Values from experiment

composition, source, unit cell
"Mn2O3 (γ, tetragonal defect spinel)", experimental, c = 9.44 Å
"UCo (I213, Ba UCo type)", experimental, a = 6.36 Å
PuOBr, experimental, "a = 4.022 Å, c = 7.571 Å"
"K2Pb2O3 (CsCl type, CsCl-type subcell, ordered cations and oxygen vacancies)", experimental, a = 4.203 Å
AgAsMg (cubic), experimental, a = 6.253 Å
YbFeO3 (distorted perovskite), experimental, "a = 5.233 Å, b = 5.557 Å, c = 7.57 Å"
Li1.7SnNbSe3, experimental, c = 37.87 Å
"ScNiAl (P63/mmc, MgZn2 type)", experimental, "a = 5.12 Å, c = 8.2 Å"